Measured properties

- Nd1.1Fe4B4 (4.2 K): saturation moment per atom (lab-measured) 0.266 μB
- BaNi0.5Zn0.5Fe17O27 (W-type hexaferrite, 0 K): saturation moment per atom (lab-measured) 0.641 μB
- La0.6Eu0.1Ba0.3MnO3 (R-3c, polycrystal, rhombohedral): saturation moment per atom (lab-measured) 0.768 μB
- Co: saturation moment per atom (lab-measured) 1.715 μB
- Co2FeSi (Fm-3m, film, L2_1, 68 nm (100) film on MgO(100)): saturation moment per atom (lab-measured) 1.2 μB
- CuFe2O4 (Fd-3m, inverse spinel): saturation moment per atom (lab-measured) 0.186 μB
- Fe3O4 (0 K): saturation moment per atom (lab-measured) 0.6 μB
- La0.70Sr0.30MnO3 (rhombohedral): saturation moment per atom (lab-measured) 0.72 μB
- Co20Al3B6 (Fm-3m, tau (Cr23C6 type), per Co atom, extrapolated to 0 K and infinite field): saturation moment per atom (lab-measured) 0.462 μB
- CoTi3S6 (saturation moment, per intercalated metal atom): saturation moment per atom (lab-measured) 0.05 μB
- GdCo12B6 (R-3m, SrNi12B6 type, 4.2 K): saturation moment per atom (lab-measured) 0.111 μB
- Co2MnGa (cubic Heusler): saturation moment per atom (lab-measured) 1.01 μB